formula & method & Young's modulus [GPa] \\
\hline
SiO2 (amorphous, film, PECVD, 0.5 um thick) & experiment & 64 \\